Measured properties

[measured] Fe3O4 (spinel (magnetite)): Curie temperature = 860 K
[measured] Dy (transition from antiferromagnetic to ferromagnetic state): Curie temperature = 85 K
[measured] Y1.6Ca1.4Fe3.6V0.7In0.7O12: Curie temperature = 357 K
[measured] Mn3Pd5 (Cmmm, powder, orthorhombic, ferrimagnetic ordering temperature): Curie temperature = 540 K